Reported measurements

[experimental] MgAl2O4: static permittivity = 8.6
[experimental] BaTiO3 (ceramic, poled ceramic, eps33, along poling axis, along c): static permittivity = 1700
[experimental] Cs2CO3 (at 200 kHz, 291 K): static permittivity = 6.53
[experimental] LiGaO2 (orthorhombic, unclamped, along z): static permittivity = 8.78
[experimental] KNbO3 (unclamped, along b, 298 K): static permittivity = 985
[experimental] AlPO4 (clamped, along c): static permittivity = 4.48
[experimental] ErAlO3 (ceramic, perovskite, at microwave frequency): static permittivity = 16
[experimental] Ba3MgTa2O9 (ceramic, at microwave frequency): static permittivity = 24
[experimental] PbO2 (polycrystal): static permittivity = 26
[experimental] Ge (at 9.37 GHz, 9.0 ohm cm sample): static permittivity = 16.6
[experimental] ZnSe (F-43m, zincblende): static permittivity = 8.66
[experimental] Mg2SiO4 (ceramic, at 8 GHz): static permittivity = 6.4
[experimental] Sr0.7La0.3Ti0.7Al0.3O3 (ceramic, at 9.3 GHz): static permittivity = 52
[experimental] MgF2 (tetragonal, along c): static permittivity = 4.8
[experimental] Bi0.98Sr0.02Fe0.98Mn0.02O3 (film, distorted rhombohedral perovskite, at 100 kHz, annealed at 525 C): static permittivity = 232
[experimental] MgNb2O6 (at 5 to 500 kHz, along a, 298 K): static permittivity = 16.4